By experiment, one obtains for CaF2 (Fm-3m, fluorite, average over a range of values) a Knoop hardness of 188 kgf/mm².